Experiments find that Ti0.4V0.6 (bcc) has a superconducting temperature of 7.5 K.
Experiment gives TlBa2Ca4Cu5O13 (Tl-1245, oxygen content nominal) a superconducting temperature of 117 K.
Experiments find that PbNb3 (Pm-3n, A15, formed under high pressure and temperature) has a superconducting temperature of 9.6 K.
Experiment gives Nb3Si (Pm-3n, A15) a superconducting temperature of 18.2 K.